Experimental results

composition & method & melting point [°C] \\
\hline
P (isometric (colorless or yellow)) & experiment & 44 \\
NaAlSi3O8 (plagioclase (albite)) & experiment & 1118 \\
K2PdCl4 & experiment & 525 \\
Er4Si3O12 & experiment & 1900 \\
Al2TiO5 (congruent) & experiment & 1854 \\
Pt0.909Rh0.091 (solidus) & experiment & 1835 \\
Fe3C (orthorhombic) & experiment & 1227 \\
BaGa4 (congruent) & experiment & 1016 \\
BaGa2GeS6 (trigonal) & experiment & 941 \\
EuB6 (cubic) & experiment & 2600 \\
ZnI2 (CdI2 type) & experiment & 446 \\
Ca2Fe2O5 & experiment & 1435 \\